Reported measurements

formula & method & diffusion prefactor D0 [cm²/s] \\
\hline
Si (for H) & experiment & 0.01 \\
Fe (α, ferromagnetic, for Ni, 873 to 953 K) & experiment & 1.4 \\
Ti (Im-3m, β, below about 1200 C, for Mo) & experiment & 0.00028 \\
Pr (polycrystal, β, for In, 1075 to 1200 K) & experiment & 0.096 \\
Ti (polycrystal, beta, high-energy term of two-exponential fit, for Fe, 1173 to 1873 K) & experiment & 2.7 \\
Fe (polycrystal, for Fe, 1298 to 1548 K) & experiment & 0.88 \\
Be0.33Cu0.67 (β, intrinsic diffusion in a concentration gradient, for Be) & experiment & 0.035 \\
Zr (polycrystal, β, second of two listed Arrhenius terms, for Mo, 1173 to 1908 K) & experiment & 2.6 \\
Ge (for Ge) & experiment & 30 \\
Zr (P63/mmc, α (hcp), for H) & experiment & 0.0007 \\
Pb (Fm-3m, fcc, for Pb, 423 to 593 K) & experiment & 0.89 \\
Si0.75Ge0.25 (unstrained, for Ge) & experiment & 33 \\
Pd (annealed, 30 mm sphere, for H) & experiment & 0.0084 \\
Ta (for C) & experiment & 0.012 \\
Fe (γ, interdiffusion, 0 to 0.83 at% Mo, for Mo, 1423 to 1538 K) & experiment & 0.068 \\
Si (positive-defect term, proportional to ni/n, for B) & experiment & 0.72 \\
Si (intrinsic diffusion, for As) & experiment & 9.2 \\
Zr (polycrystal, β, for Mo, 1173 to 1473 K) & experiment & 0.036 \\
Ag (Fm-3m, fcc, for Ag) & experiment & 0.44 \\
Si0.88Ge0.12 (for P, 1073 to 1173 K) & experiment & 0.11 \\
Ag2SO4 (β, for Ag, 373 to 703 K) & experiment & 6.7e-05 \\
V (for V, 973 to 1323 K) & experiment & 0.11 \\
Zr (Im-3m, polycrystal, β, for U, 1223 to 1573 K) & experiment & 8.15e-05 \\
Nb (0.15 at.% O, for O, 315 to 423 K) & experiment & 0.021 \\